U (Im-3m, γ, bcc, 1078 K) | lab-measured | density 18.062 g/cm³
SiO2 (low quartz) | lab-measured | density 2.653 g/cm³
H6Pb10Al20(PO4)12(SO4)5(OH)40(H2O)11 (orpheite, trigonal) | lab-measured | density 3.75 g/cm³
Cu2FeSnSe4 (tetragonal, X-ray density) | lab-measured | density 5.59 g/cm³
Hf2Si (I4/mcm, Al2Cu type) | lab-measured | density 11.49 g/cm³
Cs2NaGdBr6 | lab-measured | density 4.19 g/cm³
CeOCl (P4/nmm, tetragonal) | lab-measured | density 5.5 g/cm³
PbMnO2(OH) (quenselite) | lab-measured | density 6.842 g/cm³
PbO | lab-measured | density 9.21 g/cm³
Al(OH)3 (gibbsite) | lab-measured | density 2.34 g/cm³
PbI2 (hexagonal, 300 K) | lab-measured | density 6.2 g/cm³
In2O3 (cubic) | lab-measured | density 7.117 g/cm³
C (graphite, calculated from crystal structure dimensions) | lab-measured | density 2.27 g/cm³
NiF2 (tetragonal) | lab-measured | density 4.7 g/cm³
BeMg3Al8O16 (taaffeite) | lab-measured | density 3.6 g/cm³
Mn11Ge8 (orthorhombic) | lab-measured | density 7.38 g/cm³
Dy (298 K) | lab-measured | density 8.525 g/cm³
Zn2Cu(AsO4)2 (P-1, stranskiite) | lab-measured | density 5.23 g/cm³
ZnCO3 (298 K) | lab-measured | density 4.4 g/cm³
VO2 (P21/c, monoclinic, X-ray density) | lab-measured | density 4.65 g/cm³
MgTiO3 (hexagonal, approximate) | lab-measured | density 4 g/cm³
CaBePO4(OH) (hydroxylherderite) | lab-measured | density 2.95 g/cm³
SrTiO3 (synthetic, specific gravity) | lab-measured | density 5.1 g/cm³
YSBr (Pmmn, FeOCl type) | lab-measured | density 3.79 g/cm³